Experiments find that W (673 K) has a thermal conductivity of 126.4 W/(m K).

Experiments find that Al2O3 (ceramic, 99.8% purity, 293 K) has a thermal conductivity of 35 W/(m K).

Experiments find that Cu0.706Zn0.294 (673 K) has a thermal conductivity of 148 W/(m K).

Experiment gives H2O (ice Ih, 153.15 K) a thermal conductivity of 4.2 W/(m K).